Measured properties

Experiment gives ThNi4.5Al0.5 (polycrystal, calorimetric) a Debye temperature of 359.2 K.

Experiments find that Cd (derived from measured sound speeds, elastic) has a Debye temperature of 178 K.

Experiments find that Pd (calorimetric) has a Debye temperature of 283 K.

Experiments find that CsBr (Pm-3m, CsCl type, 298 K) has a Debye temperature of 151 K.

Experiment gives TiO a Debye temperature of 410 K.

Experiments find that NaCl (from heat capacity at T via T^3 law, calorimetric, 20 K) has a Debye temperature of 288 K.

Experiment gives La (β, calorimetric) a Debye temperature of 140 K.

Experiments find that KF (Fm-3m, NaCl structure, low-temperature limit, elastic, 0 K) has a Debye temperature of 332.8 K.

Experiment gives SnTe (Fm-3m, rock-salt, 300 K) a Debye temperature of 150 K.

Experiments find that Na (high-temperature value, from about a third of theta to theta, resistivity) has a Debye temperature of 195 K.

Experiment gives KI (Fm-3m, NaCl type, diffraction, 298 K) a Debye temperature of 118 K.

Experiments find that Al (Debye fit near T = 0.3 theta, calorimetric) has a Debye temperature of 385 K.

Experiment gives Ga (moderate-temperature value) a Debye temperature of 240 K.

Experiment gives Hf a Debye temperature of 252.15 K.

Experiments find that NaF (Fm-3m, NaCl structure, from elastic constants, elastic) has a Debye temperature of 474.5 K.

Experiments find that TlBr (elastic) has a Debye temperature of 114 K.

Experiment gives MgAl2O4 (spinel, from elastic constants, elastic) a Debye temperature of 884 K.

Experiment gives CuInSe2 (I-42d, chalcopyrite, 0 K value, calorimetric) a Debye temperature of 222 K.

Experiments find that TiC0.955 (Fm-3m, B1 (NaCl type), calorimetric) has a Debye temperature of 676 K.

Experiments find that Eu (determined at low temperature) has a Debye temperature of 107 K.

Experiments find that Cd (low-temperature value) has a Debye temperature of 209 K.

Experiments find that SnO (amorphous, from Mössbauer recoil-free fraction) has a Debye temperature of 181 K.

Experiment gives Ti (hexagonal, approximate) a Debye temperature of 426 K.

Experiment gives Bi (low-temperature limit, calorimetric) a Debye temperature of 119 K.

Experiments find that Pb (low-temperature limit, calorimetric, 0 K) has a Debye temperature of 105 K.

Experiment gives Sn (gray tin) a Debye temperature of 260 K.

Experiment gives Tl2Ba2Ca2Cu3O10 (polycrystal, Tl-2223, low-temperature limit, small Tl-2212 content probable, calorimetric) a Debye temperature of 280 K.

Experiment gives Lu (value at 0 K, calorimetric) a Debye temperature of 183.2 K.

Experiment gives Co (from specific heat at half the Dulong-Petit value, calorimetric) a Debye temperature of 385 K.

Experiment gives Ho (low-temperature limit (0 K)) a Debye temperature of 190 K.

Experiment gives ZrB12 (Fm-3m, UB12 type, resistivity) a Debye temperature of 300 K.

Experiment gives Na (from elastic constants, T to 0 K, elastic) a Debye temperature of 147 K.